formula, source, ferroelectric Curie temperature [°C]
K0.40Na0.60Ta0.41Nb0.59O3, measured, 201
"NaNO2 (Imm2, upper limit of ferroelectric phase; intermediate phase up to 178 C, paraelectric above)", measured, 163
(Ba0.92Ca0.08)(Ti0.95Zr0.05)O3, measured, 110
Ba5.37Na0.66Nb8.88Ti1.05O30, measured, 300
Ba0.75Bi8.32Ti7O27 (BiT-BBTi superlattice-structured layered perovskite), measured, 540
"BaTiO3 (perovskite, cubic to tetragonal transition; up to 130 C depending on crystal quality)", measured, 120
"Ba0.9Ca0.1Ti0.98Zr0.02O3 (ceramic, approximate)", measured, 115
Sr2Nb2O7 (at 1 MHz), measured, 1350
(NH4)2BeF4 (polycrystal), measured, -96
LiTaO3 (approximate), measured, 650
"SbNbO4 (Pna21, orthorhombic)", measured, 430
"Bi3.5Er0.5Ti3O12 (film, bismuth-layered perovskite, at 1 MHz, diffuse transition)", measured, 575